Measured properties

CsBF4 (at 589 nm, middle principal value) | measured | refractive index 1.36
PbAl3(AsO4)2(OH)5(H2O) (at 589 nm, philipsbornite, average index, optically isotropic aggregate) | measured | refractive index 1.79
Cs3Ag2Ba(CNS)7 (at 589 nm, tetragonal, in the basal plane) | measured | refractive index 1.7761
KB5O8(H2O)4 (at 400 nm, greatest principal value) | measured | refractive index 1.5005
Pt (at 665 nm, bulk) | measured | refractive index 2.34
Mn2SiO4 (Pnma, at 589 nm, tephroite, middle principal value) | measured | refractive index 1.8038
SiO2 (amorphous, at 4000 nm, fused silica, 298 K) | measured | refractive index 1.389
CaMg(CO3)2 (R-3, at 589 nm, dolomite, mean of the principal indices) | measured | refractive index 1.626